Measured properties

- CsCoF3 (6L): Curie temperature (measured) 50 K
- NiFeRhO4: Curie temperature (measured) 540 K
- DyFe0.8Mn1.2 (Fd-3m, powder, C15 (MgCu2 type)): Curie temperature (measured) 230 K
- Ni0.7824Cu0.1956Co0.022Fe2O4: Curie temperature (measured) 803 K
- La0.7Ca0.3MnO3 (film, epitaxial film, BaTiO3 substrate stretched): Curie temperature (measured) 195 K
- Y2Fe14BH4.8: Curie temperature (measured) 610 K
- EuY2Fe5O12: Curie temperature (measured) 556 K
- GdCo11Ti (I4/mmm, ThMn12 type): Curie temperature (measured) 1080 K